The band gap of Mg2Si is 0.78 eV.

The band gap in Mn15Si26 amounts to 0.7 eV.

For LiGaSiS4, Eg = 4.11 eV.

For CePtSi3, the band gap is zero.

IrSi3 is a metal (Eg = 0 eV).

GdSi2 is a metal (Eg = 0 eV).